Laboratory data

Measurements on (Mg0.93Fe0.07)3Si2O5(OH)4 (chrysotile, against Fe metal; octahedral Fe3+, 29% of area, for Fe, 298 K) yield an isomer shift of 0.38 mm/s.
Measurements on Zn (dilute Au impurity in host (197Pt-doped), relative to Au metal, for Au, 4.2 K) yield an isomer shift of 3.4 mm/s.
By experiment, one obtains for FeAl (Pm-3m, powder, B2, against alpha-Fe; B2 singlet in as-sintered two-phase Fe48Al52 sample, for Fe, 298 K) an isomer shift of 0.262 mm/s.
By experiment, one obtains for K2RuCl5(NO) (relative to Ru metal, for Ru, 4.2 K) an isomer shift of -0.36 mm/s.
Measurements on FeOOH (γ, against metallic Fe, for Fe, 295 K) yield an isomer shift of 0.38 mm/s.
Measurements on Na2Fe(CN)5NO(H2O)2 (against iron metal at room temperature, for Fe) yield an isomer shift of -0.257 mm/s.
By experiment, one obtains for Fe2O3 (R-3c, powder, hematite, relative to alpha-Fe, natural sample, for Fe, 110 K) an isomer shift of 0.468 mm/s.
By experiment, one obtains for Fe2O3 (powder, β, cubic, relative to metallic iron; single doublet fitted to two sites, for Fe, 298 K) an isomer shift of 0.37 mm/s.
By experiment, one obtains for MgF2 (P42/mnm, rutile, dilute Fe2+ impurity from 57Co decay, absorption sign, relative to Na4Fe(CN)6.10H2O, for Fe, 295 K) an isomer shift of 1.41 mm/s.
By experiment, one obtains for Cu2NiSnS4 (relative to BaSnO3 source, for Sn) an isomer shift of 1.56 mm/s.
Measurements on Fe3O4 (spinel, centre shift vs Fe, tetrahedral Fe3+, for Fe, 310 K) yield an isomer shift of 0.27 mm/s.
By experiment, one obtains for Fe2O3 (γ (maghemite), A-site Fe3+, relative to metallic Fe at room temperature, for Fe, 298 K) an isomer shift of 0.25 mm/s.
Measurements on SnO (α, relative to BaSnO3 at 295 K, for Sn, 295 K) yield an isomer shift of 2.67 mm/s.
Measurements on Fe0.33NbS2 (relative to Fe metal, for Fe, 300 K) yield an isomer shift of 0.68 mm/s.
By experiment, one obtains for Fe1.7Mg0.3Al4Si2O10(OH)4 (chloritoid, relative to Fe; octahedral Fe3+, for Fe, 298 K) an isomer shift of 0.29 mm/s.
By experiment, one obtains for Sn (α, relative to SnO2, for Sn) an isomer shift of 2.1 mm/s.